Experimental results

Al2O3 (R-3c, corundum, approximate average specific gravity of gem material) by measurement -> density 4 g/cm³
PuAsO4 (monoclinic) by measurement -> density 7.97 g/cm³
Cu (oxygen-free copper TU1) by measurement -> density 8.9 g/cm³
N2H5ClO4 (solid, 288 K) by measurement -> density 1.939 g/cm³
Tl2O3 (Ia-3, avicennite, bixbyite type) by measurement -> density 10.35 g/cm³
CuF2(H2O)2 (monoclinic, 298 K) by measurement -> density 2.934 g/cm³
ZnS (F-43m, zincblende) by measurement -> density 4.06 g/cm³
BaF2 (Fm-3m, fluorite, 298 K) by measurement -> density 4.886 g/cm³
Na0.46Bi0.46Ba0.08TiO3 (P4mm, ceramic, tetragonal perovskite, X-ray density) by measurement -> density 5.97 g/cm³
MoF6 (body-centred cubic, 278 K) by measurement -> density 2.88 g/cm³
ThC2 (monoclinic, 298 K) by measurement -> density 9 g/cm³
Pd0.8916Ir0.1084 by measurement -> density 13.5 g/cm³
CuSeO4(H2O)5 by measurement -> density 2.559 g/cm³
Pb (293 K) by measurement -> density 11.2 g/cm³
PbTeO3 (matthiasweilite, triclinic, X-ray density) by measurement -> density 7.314 g/cm³
Pb7S2Br10 (X-ray density) by measurement -> density 6.76 g/cm³
MgAl(SO4)2F(H2O)18 (wilcoxite, calculated from X-ray cell) by measurement -> density 1.67 g/cm³
PtSi by measurement -> density 12.394 g/cm³
CeBr3 (hexagonal, 298 K) by measurement -> density 5.18 g/cm³
FeAl2O4 (hercynite) by measurement -> density 4.265 g/cm³
Au by measurement -> density 19.22 g/cm³
Ca6(Si2O7)(SiO4)(OH)2 (P-1, cement phase Y, triclinic, X-ray density) by measurement -> density 2.94 g/cm³
Cu3AsS4 (enargite) by measurement -> density 4.37 g/cm³
Na2CO3(H2O)10 (crystallised) by measurement -> density 1.45 g/cm³